KCl (load 0.02 N, 10 s) | lab-measured | Vickers hardness 10.6 kgf/mm²
B4C | lab-measured | Vickers hardness 3200 kgf/mm²
CeC2 (polycrystal, arc-melted, 50-300 g load, under oil) | lab-measured | Vickers hardness 100 kgf/mm²
Cu (average, unplated substrate) | lab-measured | Vickers hardness 50 kgf/mm²